In the laboratory, BN (cubic) shows a density of 3.5 g/cm³.
According to lab measurements, Al(SO4)F(H2O)5 (Pbca, khademite, measured specific gravity) has a density of 1.9 g/cm³.
According to lab measurements, C (graphite, given as specific gravity) has a density of 2.2 g/cm³.
According to lab measurements, Nb3Cl8 (P-3m1, hexagonal) has a density of 3.9 g/cm³.
In the laboratory, Al2O3 (ceramic, hot pressed, typical value) shows a density of 4 g/cm³.
According to lab measurements, Th (293 K) has a density of 12 g/cm³.
According to lab measurements, SrCO3 (Pnma, strontianite) has a density of 3.7 g/cm³.
According to lab measurements, Sb2Bi (specific gravity of Bi-Sb alloy, 282.85 K) has a density of 7.9 g/cm³.
In the laboratory, Hf2SnC (P63/mmc, theoretical density from lattice parameters) shows a density of 12 g/cm³.
According to lab measurements, Li3AlN2 (cubic, experimental) has a density of 2.3 g/cm³.
According to lab measurements, ZnFe2(SO4)4(H2O)14 (lishizhenite) has a density of 2.2 g/cm³.
According to lab measurements, NaCa2Al5Si5O20(H2O)6 (Pnna, thomsonite, from X-ray cell) has a density of 2.4 g/cm³.
In the laboratory, Mn (α, 293 K) shows a density of 7.5 g/cm³.
According to lab measurements, VN (Fm-3m, B1 rock-salt, calculated from X-ray lattice constant) has a density of 6.1 g/cm³.
In the laboratory, Al7Cu4Ni shows a density of 5.5 g/cm³.
In the laboratory, GaAs (cubic (-43m)) shows a density of 5.3 g/cm³.
According to lab measurements, Si (at STP) has a density of 2.3 g/cm³.
According to lab measurements, TiN has a density of 5.4 g/cm³.
According to lab measurements, U3Si (theoretical density) has a density of 15 g/cm³.
In the laboratory, C (diamond, type I, 298 K) shows a density of 3.5 g/cm³.
According to lab measurements, Pb5(VO4)3Cl (vanadinite) has a density of 7 g/cm³.